In the laboratory, Cu2Se (298 K) shows a formation enthalpy of -65.2 kJ/mol. According to lab measurements, CrOCl (298 K) has a formation enthalpy of -566.47 kJ/mol.